compound, source, formation enthalpy [kJ/mol]
"Mn2O3 (bixbyite, 298 K)", experimental, -956.9